- InP (300 K): hole mobility (experimental) 100 cm²/(V s)
- InSb (F-43m, zincblende, intrinsic, 77 K): hole mobility (experimental) 7000 cm²/(V s)